Experimental results

Researchers measured Cu (173 K) and found that its resistivity is 0.9 μΩ cm.